Measured properties

Q: What effective paramagnetic moment has been measured for VBr2(H2O)4 (for V, 196 K)?
A: 3.9 μB.

Q: What effective paramagnetic moment has been measured for TmPtSn (P-62m, Fe2P type, for Tm)?
A: 7.9 μB.

Task: give the experimental result for Yb2(SO4)3(H2O)8 (for Yb).
Answer: effective paramagnetic moment 4.3 μB

Q: What effective paramagnetic moment has been measured for Fe(NH4)2(SO4)2(H2O)6 (from molar susceptibility, diamagnetic correction neglected, for Fe)?
A: 5.2 μB.

Q: What effective paramagnetic moment has been measured for MgCr2O4 (spinel, for Cr)?
A: 3.8 μB.

Task: give the experimental result for HoAs (Fm-3m, NaCl type, for Ho).
Answer: effective paramagnetic moment 10 μB

Task: give the experimental result for Fe(SO4)(OH)(H2O)2 (butlerite, single-temperature value near room temperature, lowered by antiferromagnetic coupling, for Fe).
Answer: effective paramagnetic moment 3.8 μB

Q: What effective paramagnetic moment has been measured for Dy (Curie-Weiss fit above 250 K, for Dy)?
A: 11 μB.

Task: give the experimental result for CoTiO3 (R-3, ilmenite, for Co).
Answer: effective paramagnetic moment 5.5 μB